[experimental] Tl3VS4 (cubic, along [100], 298 K): transverse speed of sound = 0.87 km/s
[experimental] Ca3Fe2(SiO4)3 (Ia-3d, andradite (garnet)): transverse speed of sound = 4.8 km/s
[experimental] Nb0.68Ti0.32 (annealed 1300 C, 4.2 K): transverse speed of sound = 2.1 km/s
[experimental] V: transverse speed of sound = 2.8 km/s
[experimental] LiBaF3 (Hill average of single-crystal constants, 293 K): transverse speed of sound = 3 km/s
[experimental] Bi12GeO20 (I23, motion along [100], along [110]): transverse speed of sound = 1.8 km/s
[experimental] Fe (Im-3m, polycrystal, bcc): transverse speed of sound = 3.2 km/s
[experimental] CaMgSi2O6 (diopside): transverse speed of sound = 4.4 km/s
[experimental] KMgF3 (Pm-3m, cubic perovskite, Hill average of single-crystal elastic constants, 298 K): transverse speed of sound = 3.9 km/s
[experimental] H2O (hexagonal, polarised along [001], along [100], 257 K): transverse speed of sound = 1.8 km/s
[experimental] TeO2 (P41212, paratellurite, soft shear mode polarized along [1-10], along [110], 298 K): transverse speed of sound = 0.61 km/s
[experimental] CoF2 (P42/mnm, polycrystal, rutile): transverse speed of sound = 2.9 km/s
[experimental] Na0.71Ca0.29Al1.29Si2.71O8 (plagioclase, displacement along [100], along [001]): transverse speed of sound = 3.3 km/s
[experimental] Ho2O3 (Ia-3, polycrystal, Mn2O3 type, 298 K): transverse speed of sound = 2.8 km/s
[experimental] SiO2 (amorphous, fused quartz): transverse speed of sound = 3.7 km/s
[experimental] Mg2.16Fe0.51Ca0.33Al2Si3O12 (Ia-3d, garnet, displacement [001], along [110]): transverse speed of sound = 4.9 km/s
[experimental] KI (along [100], 293 K): transverse speed of sound = 1.2 km/s
[experimental] MgBaF4 (orthorhombic, Hill average of measured single-crystal constants, 293 K): transverse speed of sound = 2.7 km/s
[experimental] SrF2 (Fm-3m, fluorite, Hill average of single-crystal constants, 298 K): transverse speed of sound = 2.9 km/s
[experimental] Yb (293 K): transverse speed of sound = 1.2 km/s
[experimental] URu2Si2 (tetragonal, polarised along c, along a, 298 K): transverse speed of sound = 3.1 km/s
[experimental] KCl (Fm-3m, B1 (NaCl), along [100]): transverse speed of sound = 1.8 km/s
[experimental] KMg3AlSi3O10(OH)2 (phlogopite, displacement along [001]; density 2.82 g/cm3, along [110]): transverse speed of sound = 1.6 km/s
[experimental] Mg0.85Fe0.15SiO3 (orthopyroxene, displacement along [001], along [010]): transverse speed of sound = 5 km/s
[experimental] AlAs (F-43m, zincblende, TA1 mode, along [110]): transverse speed of sound = 2.9 km/s
[experimental] CaGeO3 (garnet): transverse speed of sound = 3.9 km/s
[experimental] GaAs (F-43m, zincblende, perpendicular-polarised mode, along [110]): transverse speed of sound = 2.5 km/s
[experimental] CdTe (along [111], 293 K): transverse speed of sound = 1.5 km/s
[experimental] K (along [100], 190 K): transverse speed of sound = 1.7 km/s
[experimental] Na (polarised along [1-10], along [110], 210 K): transverse speed of sound = 0.84 km/s
[experimental] SrTiO3 (polycrystal, perovskite structure): transverse speed of sound = 4.8 km/s
[experimental] Zn (hcp): transverse speed of sound = 2.4 km/s